Experimental results

According to lab measurements, Al (at 1060 nm) has a refractive index of 1.2.
According to lab measurements, Eu2O3 (at 589 nm, 7-coordinate polymorph) has a refractive index of 2.1.
According to lab measurements, Ca10(PO4)6(CO3) (apatite, average index) has a refractive index of 1.6.
According to lab measurements, Ca2Mg5Si8O22(OH)2 (at 589 nm, tremolite, natural mineral, least principal value) has a refractive index of 1.6.
In the laboratory, PbF2 (at 500 nm, 298 K) shows a refractive index of 1.8.
According to lab measurements, LiInS2 (at 10600 nm, greatest principal value) has a refractive index of 2.1.
According to lab measurements, FeSiO3 (at 589 nm, orthoferrosilite, orthorhombic, biaxial crystal) has a refractive index of 1.8.
According to lab measurements, Cr (at 668 nm) has a refractive index of 3.3.